The accepted value for the forbidden gap of Fe2TiO4 is 2.12 eV.

For Ti2AlN, the forbidden gap is zero.

Another example is La2Ti2O7, with a forbidden gap of 3.8 eV.

Cs2TiI6 is characterized by a forbidden gap of 1.02 eV.